compound & method & saturation magnetisation [T] \\
\hline
Mn0.5Zn0.5Fe2O4 & experiment & 0.251 \\
Fe3B (tetragonal, 298 K) & experiment & 1.62 \\
Fe (soft iron, saturation flux density) & experiment & 2.15 \\
Co70Fe5Si15B10 (amorphous, saturation induction Bs, 298 K) & experiment & 0.84 \\
Co (extrapolated to 0 K, 0 K) & experiment & 1.797 \\
Fe2O3 (γ, disordered spinel, 298 K) & experiment & 0.47 \\
Mg0.5Mn0.5Fe2O4 (ceramic) & experiment & 0.27 \\
Bi0.1Y2.9Fe5O12 (film) & experiment & 0.175 \\
Y3Fe5O12 (0 K) & experiment & 0.25 \\
Fe2O3 (hematite (α), weak ferromagnetism) & experiment & 0.00327 \\
Fe (0 K) & experiment & 2.2 \\
MnAg5Al (approximate composition and value) & experiment & 0.088 \\